[lab-measured] Fe0.9716V0.0284 (minor C, Si, Mn, 0.27% Ni impurities, 298 K): Young's modulus = 212.8 GPa